formula, source, Young's modulus [GPa]
"Rh (Fm-3m, fcc, annealed)", lab-measured, 386.4
"Cu (polycrystal, hard-drawn solid wire, average)", lab-measured, 110.32
La2Zr1.8Ta0.2O7 (293 K), lab-measured, 240
"Fe (polycrystal, cold-rolled textured sheet, along rolling direction)", lab-measured, 225
"Si3N4 (ceramic, sintered, 298 K)", lab-measured, 250
Al2O3, lab-measured, 352
"Si3N4 (whisker, along fibre axis)", lab-measured, 379
Ag, lab-measured, 77.2